Values from experiment

[lab-measured] CuS (P63/mmc, covellite): density = 4.7 g/cm³
[lab-measured] CuSeO3(H2O)2 (chalcomenite): density = 3.4 g/cm³
[lab-measured] MnCO3 (R-3c, rhodochrosite, specific gravity): density = 3.5 g/cm³
[lab-measured] Sm2SiO4Te (orthorhombic, calculated from X-ray cell, 115 K): density = 7.1 g/cm³
[lab-measured] CoSO3(H2O)2.5 (tetragonal, 298 K): density = 2.6 g/cm³
[lab-measured] NiAs (nickeline): density = 7.8 g/cm³
[lab-measured] Al2O3 (R-3c, corundum): density = 4 g/cm³
[lab-measured] ZnS (α): density = 4.1 g/cm³
[lab-measured] Zr55Cu30Al10Ni5 (amorphous, structurally relaxed mold-cast rod): density = 6.8 g/cm³
[lab-measured] S (Fddd, orthorhombic): density = 2.1 g/cm³
[lab-measured] Mg8Si12O30(OH)4(H2O)12 (sepiolite): density = 2.2 g/cm³
[lab-measured] KMg3AlSi3O10(OH)2 (Cm, phlogopite, 1M mica, 298 K): density = 2.8 g/cm³